Bi (first of two successive transitions, 298 K) was studied experimentally, and its transition pressure equals 25.4 kbar.